Table 7. Band gap of some solids
Material	E_g (eV)
copper(II) pyrovanadate	2.2
copper cobaltite	1.38